Laboratory data

## NaCl (halite)
Lab-measured results
pressure derivative of the bulk modulus: 3.9

## Mg2SiO4 (Fd-3m, ringwoodite, isothermal)
Lab-measured results
pressure derivative of the bulk modulus: 4

## NaI
Lab-measured results
pressure derivative of the bulk modulus: 5.4

## ZnS (P63mc, wurtzite, adiabatic modulus)
Lab-measured results
pressure derivative of the bulk modulus: 4.4

## GaAs (F-43m, zincblende)
Lab-measured results
pressure derivative of the bulk modulus: 4.8

## Al2O3 (R-3c, α-Al2O3, isothermal modulus, Hill average, 298 K)
Lab-measured results
pressure derivative of the bulk modulus: 4.4

## CdF2 (Fm-3m, fluorite, adiabatic modulus, 295 K)
Lab-measured results
pressure derivative of the bulk modulus: 6

## WC
Lab-measured results
pressure derivative of the bulk modulus: 4.7

## Si
Lab-measured results
pressure derivative of the bulk modulus: 4.3

## Mg2SiO4 (Fd-3m, spinel, isothermal)
Lab-measured results
pressure derivative of the bulk modulus: 4.3

## C70 (R-3m, rhombohedral (rh), 343 K)
Lab-measured results
pressure derivative of the bulk modulus: 14

## Pt (isothermal)
Lab-measured results
pressure derivative of the bulk modulus: 5.3

## Al
Lab-measured results
pressure derivative of the bulk modulus: 5

## Ta (Im-3m, bcc, isothermal, Birch-Murnaghan fit)
Lab-measured results
pressure derivative of the bulk modulus: 4

## Al2O3 (isothermal)
Lab-measured results
pressure derivative of the bulk modulus: 4

## GaP
Lab-measured results
pressure derivative of the bulk modulus: 4.8

## CaO
Lab-measured results
pressure derivative of the bulk modulus: 4.5

## BaCl2
Lab-measured results
pressure derivative of the bulk modulus: 7.4

## CoO
Lab-measured results
pressure derivative of the bulk modulus: 3.8

## LiBr
Lab-measured results
pressure derivative of the bulk modulus: 5.3

## Nb
Lab-measured results
pressure derivative of the bulk modulus: 3.6

## SiO2 (P42/mnm, stishovite, adiabatic)
Lab-measured results
pressure derivative of the bulk modulus: 5.3

## RbF (Fm-3m, NaCl structure)
Lab-measured results
pressure derivative of the bulk modulus: 5.7

## Al2O3 (R-3c, corundum, adiabatic K_S, isothermal pressure derivative, 298 K)
Lab-measured results
pressure derivative of the bulk modulus: 4